Measured properties

In the laboratory, Mo2B5 (R-3m, Mo2B5 type) shows a melting point of 2100 °C.
In the laboratory, MgCr2O4 (spinel, approximate) shows a melting point of 2350 °C.
According to lab measurements, CaSiO3 (pseudowollastonite) has a melting point of 1540 °C.
In the laboratory, SiBr2Cl2 shows a melting point of -45.5 °C.
In the laboratory, Ca10(PO4)6(OH)2 (hydroxyapatite) shows a melting point of 1650 °C.
According to lab measurements, BCl2N(SiCl3)2 has a melting point of -2 °C.
In the laboratory, BeO (bromellite) shows a melting point of 2530 °C.
In the laboratory, BaAl2Si2O8 (celsian, monoclinic, onset of melting) shows a melting point of 1725 °C.